Reported measurements

composition & method & unit cell \\
\hline
Pt(NH3)2Cl2 & experiment & a = 8.038 Å, b = 6.003 Å, c = 5.479 Å \\
Li2PdPb (cubic) & experiment & a = 6.44 Å \\
Fe (Im-3m, β, bcc, high-temperature phase) & experiment & a = 2.906 Å \\
Mg2Th (Fd-3m, C15, form stable at and above 800 C) & experiment & a = 8.57 Å \\
AgHgSBr (orthorhombic) & experiment & a = 9.648 Å, b = 4.661 Å, c = 9.426 Å \\
Ba2ZnAlF9 (orthorhombic Ba2ZnAlF9 type) & experiment & a = 17.841 Å, b = 5.542 Å, c = 7.362 Å \\
Gd3Ni (D0_11) & experiment & a = 6.95 Å, b = 9.68 Å, c = 6.36 Å \\
BaMnF4 (orthorhombic, setting A2_1am, 298 K) & experiment & a = 5.984 Å, b = 15.098 Å, c = 4.222 Å \\
Sc2CoIr5B2 (P4/mbm, Ti3Co5B2 type, 298 K) & experiment & a = 9.303 Å, c = 3.031 Å \\
NdCo4B4 (NdCo4B4 type) & experiment & a = 7.07 Å, c = 3.822 Å \\
PbEr0.5Nb0.5O3 (ceramic, perovskite, pseudomonoclinic cell of orthorhombic Bmm2, pseudomonoclinic perovskite subcell) & experiment & a = 4.216 Å, b = 4.087 Å, c = 4.216 Å \\
CuCl (F-43m, sphalerite, 298 K) & experiment & a = 5.416 Å \\
GdMnB4 (YCrB4 type, 298 K) & experiment & a = 5.944 Å \\
EuF2 (powder) & experiment & a = 5.82 Å \\
Mg24Y5 (β (bcc), precipitate in Mg alloy matrix) & experiment & a = 11.3 Å \\
Mn3N2 (tetragonal) & experiment & a = 2.974 Å, c = 12.126 Å \\
NpOS (P4/nmm, PbFCl type) & experiment & a = 3.815 Å \\
Ga3Ni5 (Ga3Ni5 type) & experiment & a = 7.51 Å, b = 6.708 Å, c = 3.753 Å \\
CsCN (Pm-3m, cubic) & experiment & a = 4.29 Å \\
Hf2Al3 (orthorhombic) & experiment & a = 9.52 Å, b = 13.76 Å, c = 5.52 Å \\
Cd(OH)1.4Br0.6 (CdCl2 type) & experiment & a = 3.58 Å, c = 17.55 Å \\
BaBiTe3 & experiment & a = 4.608 Å, b = 17.044 Å, c = 18.3 Å \\
FeTe2 (frohbergite) & experiment & a = 5.29 Å, b = 6.27 Å, c = 3.86 Å \\
CdTlTe2 (tetragonal (β)) & experiment & a = 12.669 Å, c = 7.528 Å \\
Ag2O3 (orthorhombic) & experiment & a = 12.86 Å, b = 10.49 Å, c = 3.663 Å \\
Mo0.61C0.39 (polycrystal, eta-MoC1-x, hexagonal) & experiment & a = 3.01 Å, c = 14.62 Å \\
K2AlMo3P8O28 & experiment & a = 4.817 Å, b = 7.133 Å, c = 7.998 Å \\
LuTe3 (NdTe3 type) & experiment & a = 4.277 Å, b = 25.137 Å, c = 4.278 Å \\
VTe (P63/mmc, NiAs type, 298 K) & experiment & a = 3.942 Å, c = 6.126 Å \\
Na6Cd4(SO4)6Cl2 (P63/m, apatite) & experiment & a = 9.574 Å, c = 6.78 Å \\
LiAl(PO4)F (amblygonite) & experiment & a = 5.06 Å, b = 5.16 Å, c = 7.08 Å \\
TaS2 & experiment & a = 3.315 Å, c = 12.08 Å \\